Laboratory data

[measured] TiTe2 (1T, bulk): unit cell = a = 3.777 Å